- HgBa2Ca2Cu3O8 (tetragonal): unit cell (lab-measured) a = 3.86 Å
- Rb3Re3Cl12: unit cell (lab-measured) a = 10.495 Å, b = 14.893 Å, c = 12.129 Å
- CsVCl3 (P63/mmc, CsNiCl3 type): unit cell (lab-measured) a = 7.228 Å, c = 6.03 Å
- CsHSO4 (I41/amd, powder, I): unit cell (lab-measured) a = 5.729 Å, c = 14.21 Å
- PdPtF6 (R-3, LiSbF6 type): unit cell (lab-measured) a = 5.04 Å, c = 14.18 Å
- Na2RbC60 (fcc): unit cell (lab-measured) a = 14.028 Å
- TiO2 (TiO2-II, 298 K): unit cell (lab-measured) a = 4.529 Å
- Fe (γ, fcc, 1698 K): unit cell (lab-measured) a = 3.68 Å
- UN (face-centred cubic): unit cell (lab-measured) a = 4.88 Å
- ZnF2 (tetragonal): unit cell (lab-measured) a = 4.703 Å, c = 3.133 Å
- Mo2B5 (R-3m, D8i): unit cell (lab-measured) a = 3.02 Å, c = 20.97 Å
- Pt: unit cell (lab-measured) a = 3.916 Å
- K2Pd3Se4 (orthorhombic, K2Pd3S4 type): unit cell (lab-measured) a = 10.954 Å, b = 26.196 Å, c = 6.317 Å
- Tb5Sb3 (P63/mcm, D8_8): unit cell (lab-measured) a = 8.92 Å, c = 6.304 Å
- Na5B2P3O13 (monoclinic): unit cell (lab-measured) a = 6.711 Å, b = 11.618 Å, c = 7.686 Å
- Ba(Dy0.5Pa0.5)O3 ((NH4)3FeF6 type ordered perovskite): unit cell (lab-measured) a = 8.74 Å
- ZrSiO4 (I41/amd, zircon): unit cell (lab-measured) a = 6.61 Å, c = 6 Å
- Ho2(WO4)3: unit cell (lab-measured) a = 7.576 Å, b = 11.283 Å, c = 11.256 Å
- Tm3Ni13B2 (P6/mmm, 298 K): unit cell (lab-measured) a = 4.92 Å
- Mg(BO2)2(H2O)3 (P42/m, pinnoite): unit cell (lab-measured) a = 7.617 Å, c = 8.19 Å
- Cu3SiMg2 (P63/mmc, C14): unit cell (lab-measured) a = 5.004 Å, c = 7.872 Å
- Dy2S3 (I-43d, γ, Th3P4-defect structure): unit cell (lab-measured) a = 8.292 Å
- V (Im-3m, bcc, calcium-reduced metal): unit cell (lab-measured) a = 3.028 Å
- Pd (fcc): unit cell (lab-measured) a = 3.89 Å
- CoSn1.5Te1.5 (trigonal): unit cell (lab-measured) c = 15.786 Å
- PbF2 (Fm-3m, fluorite): unit cell (lab-measured) a = 5.931 Å
- Ta44Ni6Al36C14 (Fd-3m, eta (filled Ti2Ni type)): unit cell (lab-measured) a = 11.54 Å
- Ni10P3Sn5 (T3, Ni10P3Sn5 type, triclinic): unit cell (lab-measured) a = 6.479 Å, b = 8.402 Å, c = 10.09 Å
- NaAuF4 (I4/mcm, powder, KBrF4 type): unit cell (lab-measured) a = 5.64 Å, c = 10.49 Å
- LiF: unit cell (lab-measured) a = 4.028 Å
- AgI (α): unit cell (lab-measured) a = 5.044 Å
- Ni (ground state): unit cell (lab-measured) a = 3.51 Å